Measured properties

- C2H17O5(Si46O92) (at 589 nm, melanophlogite): refractive index (experimental) 1.425